Values from experiment

[lab-measured] GeO2 (hexagonal): formation enthalpy = -537.6 kJ/mol
[lab-measured] MgO: formation enthalpy = -602.9 kJ/mol
[lab-measured] IrS2 (orthorhombic, 298 K): formation enthalpy = -133.1 kJ/mol
[lab-measured] Na4P2O7 (298 K): formation enthalpy = -3188 kJ/mol
[lab-measured] TlBr (298 K): formation enthalpy = -172.3 kJ/mol
[lab-measured] Al2O3 (298 K): formation enthalpy = -1677.4 kJ/mol
[lab-measured] Sm2Se3O9 (298 K): formation enthalpy = -2921 kJ/mol
[lab-measured] MoO3 (molybdite, 298 K): formation enthalpy = -745.2 kJ/mol
[lab-measured] LiClO4 (298 K): formation enthalpy = -375.3 kJ/mol
[lab-measured] AlF3: formation enthalpy = -1573 kJ/mol
[lab-measured] Tl2O3 (298 K): formation enthalpy = -390.37 kJ/mol
[lab-measured] InBr3 (298.15 K): formation enthalpy = -428.9 kJ/mol
[lab-measured] TiN (Fm-3m, osbornite, 298 K): formation enthalpy = -337.6 kJ/mol
[lab-measured] FeO (298 K): formation enthalpy = -267.27 kJ/mol
[lab-measured] NaH (Fm-3m, rock salt (B1), 298 K): formation enthalpy = -56.9 kJ/mol
[lab-measured] Mn2SiO4 (orthorhombic, 298 K): formation enthalpy = -1730.9 kJ/mol
[lab-measured] SrSeO4 (monoclinic): formation enthalpy = -1156 kJ/mol
[lab-measured] TlBr (298 K): formation enthalpy = -172 kJ/mol
[lab-measured] Ca3Al2Si3O12 (298 K): formation enthalpy = -6646 kJ/mol
[lab-measured] CrCl3: formation enthalpy = -590 kJ/mol
[lab-measured] TiN (298 K): formation enthalpy = -332.2 kJ/mol
[lab-measured] MoO3 (nonstoichiometric compound, 298 K): formation enthalpy = -745.6 kJ/mol
[lab-measured] S (monoclinic, relative to rhombic sulfur, 298.15 K): formation enthalpy = 0.29 kJ/mol
[lab-measured] FeTiO3 (ilmenite, 298 K): formation enthalpy = -1233.3 kJ/mol
[lab-measured] NaCN (298 K): formation enthalpy = -90 kJ/mol
[lab-measured] UO2 (Fm-3m, CaF2 type, 298 K): formation enthalpy = -1084 kJ/mol
[lab-measured] WCl4 (C2/m, 298 K): formation enthalpy = -443.1 kJ/mol
[lab-measured] NiGa (Pm-3m, B2): formation enthalpy = -91 kJ/mol
[lab-measured] Al2O3 (γ, 298 K): formation enthalpy = -1656.9 kJ/mol
[lab-measured] Cr2N: formation enthalpy = -129 kJ/mol
[lab-measured] SeO3 (298 K): formation enthalpy = -170 kJ/mol
[lab-measured] Ca4Al2(CO3)(OH)12(H2O)5 (AFm, 298 K): formation enthalpy = -8250 kJ/mol